Experimental results

- Mn0.4Fe1.6SiO4 (Pnma, at 589 nm, olivine, middle principal value): refractive index (lab-measured) 1.9
- PbCl2 (at 589 nm, cotunnite): refractive index (lab-measured) 2.2
- PbCO3 (Pnma, at 589 nm, cerussite, greatest principal value, 298 K): refractive index (lab-measured) 2.1
- MgSiO3 (at 589 nm, monoclinic pyroxene, greatest principal value): refractive index (lab-measured) 1.7
- CaCO3 (R-3c, at 771.1 nm, calcite, relative to air, along c): refractive index (lab-measured) 1.5
- Ca5(PO4)3Cl (P63/m, at 589 nm, chlorapatite, hexagonal, along c): refractive index (lab-measured) 1.7
- Si3N4 (amorphous, at 619.9 nm, noncrystalline): refractive index (lab-measured) 2
- Rb2Cd(SO4)2(H2O)6 (at 434 nm, middle principal value): refractive index (lab-measured) 1.5
- (NH4)2UO2(SO4)2(H2O)2 (at 589 nm, middle principal value): refractive index (lab-measured) 1.6
- AgCl (Fm-3m, at 589 nm, rock salt (B1)): refractive index (lab-measured) 2.1
- KAl2(AlSi3O10)(OH)2 (at 547 nm, muscovite, fast ray, 48.68 um thick sheet): refractive index (lab-measured) 1.6
- SrB2(SiO4)2 (at 589 nm, middle principal value): refractive index (lab-measured) 1.6
- CaB2Si2O8 (at 671 nm, danburite, least principal value): refractive index (lab-measured) 1.6
- Na4P2O7(H2O)10 (at 671 nm, monoclinic, greatest principal value): refractive index (lab-measured) 1.5
- Al6Si2O13 (at 589 nm, mullite, middle principal value): refractive index (lab-measured) 1.6
- Be3Al2Si6O18 (P6/mcc, at 589 nm, beryl, average over directions): refractive index (lab-measured) 1.6